formula	melting point (measured) [°C]
Ca(NO3)2(H2O)3	51
U (polycrystal, cast uranium)	1130